- FeSb2O4 (P42/mbc, powder): Néel temperature (experimental) 46 K